Laboratory data

According to lab measurements, HgBa2Ca3Cu4O10 (P4/mmm, maximum Tc, oxygen content 10+δ) has a superconducting temperature of 127 K.
In the laboratory, FeSe (monolayer, monolayer on SrTiO3, gap-closing temperature) shows a superconducting temperature of 58 K.